Measured properties

## Fe0.82V0.18 (polycrystal, for V, 1153 to 1473 K)
Measured results
activation energy of diffusion: 58.5 kcal/mol

## ThN (chemical diffusion, composition average, for N, 2173 to 2673 K)
Measured results
activation energy of diffusion: 99.4 kcal/mol

## Ti (β, chemical diffusion, 0-10 at% Mo, for Mo, 1173 to 1573 K)
Measured results
activation energy of diffusion: 33.1 kcal/mol

## NiCr2O4 (for Fe)
Measured results
activation energy of diffusion: 61 kcal/mol

## Pd0.8Ag0.2 (for D)
Measured results
activation energy of diffusion: 4.75 kcal/mol

## Pt (Fm-3m, fcc, for Pt)
Measured results
activation energy of diffusion: 68.1 kcal/mol

## Pb (fcc, for Pb, 379 to 597 K)
Measured results
activation energy of diffusion: 27.9 kcal/mol

## Fe (Im-3m, polycrystal, α, for Co, 1081 to 1157 K)
Measured results
activation energy of diffusion: 61.4 kcal/mol

## KMg3AlSi3O10(OH)2 (phlogopite, natural phlogopite with 4% annite, hydrothermal conditions, for Ar, 873 to 1173 K)
Measured results
activation energy of diffusion: 57.9 kcal/mol

## C (graphite, for U, in the basal plane, 1673 to 2473 K)
Measured results
activation energy of diffusion: 115 kcal/mol

## Ni0.752Cr0.217Ti0.031 (for Cr, 1173 to 1573 K)
Measured results
activation energy of diffusion: 59.5 kcal/mol

## UN (Fm-3m, polycrystal, rock-salt, for N, 1773 to 2173 K)
Measured results
activation energy of diffusion: 55 kcal/mol

## Fe0.98Ti0.02 (polycrystal, for Fe, 1173 to 1473 K)
Measured results
activation energy of diffusion: 57.8 kcal/mol

## Ti (Im-3m, polycrystal, β, higher-energy term of two listed, for Nb, 1273 to 1873 K)
Measured results
activation energy of diffusion: 73 kcal/mol

## Nb (for Mo)
Measured results
activation energy of diffusion: 131.2 kcal/mol

## KAlSi3O8 (orthoclase, natural orthoclase, Ar-40 diffusion, for Ar)
Measured results
activation energy of diffusion: 43 kcal/mol

## C (for Ag, in the basal plane, 1023 to 1323 K)
Measured results
activation energy of diffusion: 64.3 kcal/mol

## Mo (for Mo, 2063 to 2428 K)
Measured results
activation energy of diffusion: 100.8 kcal/mol

## U (polycrystal, γ, for Co, 1056 to 1262 K)
Measured results
activation energy of diffusion: 12.57 kcal/mol

## Fe (Fm-3m, γ, for C, 1123 to 1373 K)
Measured results
activation energy of diffusion: 37.46 kcal/mol

## Cu (for Fe, 1103 to 1347 K)
Measured results
activation energy of diffusion: 51.8 kcal/mol

## Ti (α, chemical diffusion, dilute solute, for C, 1009 to 1108 K)
Measured results
activation energy of diffusion: 43.5 kcal/mol

## W (polycrystal, for Ta, 1578 to 2648 K)
Measured results
activation energy of diffusion: 139.9 kcal/mol

## Ni (polycrystal, for Fe, 1213 to 1393 K)
Measured results
activation energy of diffusion: 59 kcal/mol

## Na2Si9O19 (amorphous, glass, self-diffusion, for Na, 573 to 773 K)
Measured results
activation energy of diffusion: 17.45 kcal/mol

## NaCl (below 550 C, for Na)
Measured results
activation energy of diffusion: 17.7 kcal/mol

## Fe0.3Ni0.7 (γ, 0-0.1 wt% C, for C, 1123 to 1373 K)
Measured results
activation energy of diffusion: 35.46 kcal/mol

## Th (for N, 1118 to 1763 K)
Measured results
activation energy of diffusion: 22.5 kcal/mol

## SiO2 (quartz, for O, 1283 to 1493 K)
Measured results
activation energy of diffusion: 55 kcal/mol

## NbC (reactive diffusion forming the carbide, for C, 1973 to 2573 K)
Measured results
activation energy of diffusion: 88.2 kcal/mol

## Fe (Im-3m, α (bcc), 0.8-2.5 wt% Ti, for Ti, 1348 to 1498 K)
Measured results
activation energy of diffusion: 59.2 kcal/mol

## Ti (polycrystal, β, second of two Arrhenius terms, for Sn, 1223 to 1873 K)
Measured results
activation energy of diffusion: 69.2 kcal/mol